Reported measurements

## FeN0.102 (austenite (fcc), vs α-Fe at RT; Fe with 1 N in first shell, none in second; ordered-structure fit, for Fe)
Lab-measured results
isomer shift: 0.2 mm/s

## Sn(SbF6)2 (relative to BaSnO3 source, for Sn)
Lab-measured results
isomer shift: 4.44 mm/s

## FeTiO3 (powder, ilmenite, relative to alpha-Fe; Fe2+; natural, about 8% Fe2O3 in solid solution, for Fe, 298 K)
Lab-measured results
isomer shift: 1.03 mm/s

## FeSiO3 (pyroxene, against Fe metal; octahedral Fe2+, smaller-splitting site, for Fe, 77 K)
Lab-measured results
isomer shift: 1.26 mm/s

## Fe3(PO4)2(H2O)8 (relative to alpha-Fe; site with 2.98 mm/s splitting, for Fe, 298 K)
Lab-measured results
isomer shift: 1.23 mm/s

## Fe2Mg0.1Al0.1Si4O10(OH)2 (pyrophyllite, against Fe metal; tetrahedral Fe3+, 8% of area, for Fe, 298 K)
Lab-measured results
isomer shift: 0.14 mm/s

## Ba0.1La0.9CoO3 (relative to Fe metal; high-energy line, high-spin trivalent site, for Fe, 295 K)
Lab-measured results
isomer shift: 0.43 mm/s

## FeS2 (Pa-3, powder, pyrite, against alpha-Fe; natural pyrite in sediment, for Fe, 293 K)
Lab-measured results
isomer shift: 0.3 mm/s

## SnI2 (relative to alpha-Sn, for Sn)
Lab-measured results
isomer shift: 2 mm/s

## Cs3Fe(CN)6 (against sodium nitroprusside, for Fe)
Lab-measured results
isomer shift: 0.26 mm/s

## Y2Fe14B (16k1 site, vs 57Co in Pd source, for Fe, 298 K)
Lab-measured results
isomer shift: -0.25 mm/s

## (NH4)2TeCl6 (relative to ZnTe, 125Sb(Cu) source, for Te, 78 to 80 K)
Lab-measured results
isomer shift: 1.7 mm/s

## (NO)2SnF6 (relative to β-Sn, for Sn)
Lab-measured results
isomer shift: -3 mm/s

## NaFe9Mn3Si12O31(OH)13 (howieite, relative to Fe metal; site B, octahedral Fe3+, for Fe, 298 K)
Lab-measured results
isomer shift: 0.4 mm/s

## Cr (dilute 57Co(57Fe) impurity in the bulk lattice; shift of K4Fe(CN)6 absorber relative to this source matrix, for Fe)
Lab-measured results
isomer shift: 0.1 mm/s

## NpO2 (237Np, against Am metal source, for Np, 78 K)
Lab-measured results
isomer shift: 7.5 mm/s

## TeCl4 (against 125I/Cu, for Te, 78 K)
Lab-measured results
isomer shift: 1.2 mm/s

## TeO2 (against 125I/Cu, for Te, 78 K)
Lab-measured results
isomer shift: 0.72 mm/s

## YbCl3(H2O)6 (174Yb 76.46 keV, against Yb metal source at 4.2 K, for Yb, 4.2 K)
Lab-measured results
isomer shift: 0.12 mm/s

## EuPd2Si2 (relative to EuF3; annealed crystalline sample, main component (80% of area), for Eu, 4.2 K)
Lab-measured results
isomer shift: -0.5 mm/s

## Mn0.9Fe0.1Te2 (Pa-3, powder, pyrite, vs metallic iron at room temperature, for Fe, 293 K)
Lab-measured results
isomer shift: 0.78 mm/s

## Na3Fe(CN)6(H2O) (against sodium nitroprusside, for Fe)
Lab-measured results
isomer shift: 0.22 mm/s

## SbCl3 (relative to BaSnO3 source, for Sb, 4.2 K)
Lab-measured results
isomer shift: -14.37 mm/s

## W (relative to Ta metal; 181Ta in W host, for Ta)
Lab-measured results
isomer shift: -0.835 mm/s